NaSn0.5Mn0.5S2
Band gap: 0.7 eV

KAgTeS₃
Band gap: 2.4 eV